## CaMgSi2O6 (at 589 nm, diopside, synthetic, least principal value)
Lab-measured results
refractive index: 1.664

## Al2O3 (at 330000 nm, sapphire, along c)
Lab-measured results
refractive index: 3.415